Values from experiment

In the laboratory, BeO shows a Young's modulus of 401 GPa.
In the laboratory, Zr (hcp) shows a Young's modulus of 98 GPa.
In the laboratory, TiB2 (film, 1.0 um sputtered coating on WC-Co) shows a Young's modulus of 365 GPa.
According to lab measurements, CrN (film) has a Young's modulus of 350 GPa.
In the laboratory, Au (Fm-3m, fcc (A1), 298 K) shows a Young's modulus of 77 GPa.
According to lab measurements, Zn (P63/mmc, hcp, approximate, 298 K) has a Young's modulus of 114 GPa.
According to lab measurements, Ir (polycrystal, annealed) has a Young's modulus of 520 GPa.
In the laboratory, ThO2 (ceramic, 6.95% porosity) shows a Young's modulus of 214 GPa.
In the laboratory, Gd8.67(SiO4)6O (P63/m, oxyapatite) shows a Young's modulus of 153 GPa.
In the laboratory, SiC (F-43m, film, 3C, CVD, 2 um thick) shows a Young's modulus of 435 GPa.
According to lab measurements, SiO2 (amorphous, fused silica) has a Young's modulus of 74 GPa.
In the laboratory, SiC (ceramic, hot-pressed, density 3.1 g/cm3) shows a Young's modulus of 351 GPa.